In the laboratory, YBa2Cu3O6.78 shows a superconducting temperature of 79 K.
According to lab measurements, GdFeAsO0.85 has a superconducting temperature of 52.9 K.